Task: give the experimental result for Bi2O3 (1s, for O).
Answer: core-level binding energy 529.8 eV

Q: What core-level binding energy has been measured for Sc2O3 (1s, for O)?
A: 530 eV.

Q: What core-level binding energy has been measured for LaFe0.65Co0.35O3 (perovskite, 2p3/2, for Co, 298 K)?
A: 779.8 eV.

Q: What core-level binding energy has been measured for Ir (4s, for Ir)?
A: 690.6 eV.